Experimental results

[experimental] Al2O3 (polycrystal, fully dense bulk): Young's modulus = 370 GPa
[experimental] H2O (ice, static): Young's modulus = 8 GPa
[experimental] Cu (along [111]): Young's modulus = 191 GPa
[experimental] Mg (polycrystal, microwave sintered and hot extruded): Young's modulus = 42.3 GPa
[experimental] BaTiO3 (ceramic, approximate, piezoelectric ceramic): Young's modulus = 110 GPa
[experimental] Si (polycrystal, polysilicon, MEMS structural material): Young's modulus = 169 GPa
[experimental] Al2O3 (R-3c, ceramic, α, 99.5% alumina, density 3.89 g/cm3, 293 K): Young's modulus = 372 GPa
[experimental] W (fibre, tensile): Young's modulus = 390 GPa
[experimental] Al2O3 (ceramic, 99% alumina, 3.85 g/cm3): Young's modulus = 345 GPa
[experimental] Mg (along 53.5 deg from c): Young's modulus = 42.83 GPa
[experimental] AlN (ceramic, 98% AlN ceramic): Young's modulus = 340 GPa
[experimental] Ti (high-purity (99.9%)): Young's modulus = 108 GPa